U₂Pt₂In is a metal (E_g = 0 eV). The conduction band of PtAs₂ lies 0.5 eV above its valence band.